Task: give the experimental result for YBa2Cu3O7 (film, sputtered epitaxial film on Al2O3).
Answer: superconducting temperature 89 K

Q: What superconducting temperature has been measured for YBa2Cu3O7 (Y-123)?
A: 92 K.